Reported measurements

composition & method & unit cell \\
\hline
Ge38Sb8I8 (type-I clathrate) & experiment & a = 10.87 Å \\
Fe2O3 (R-3c, hematite, corundum type) & experiment & a = 5.03 Å, c = 13.73 Å \\
SrHfO3 (perovskite, cubic perovskite cell) & experiment & a = 4.08 Å \\
W0.640Ti0.032N0.296 (film, fcc W2N type, sputtered film, N-deficient, composition from measured at.%) & experiment & a = 4.13 Å \\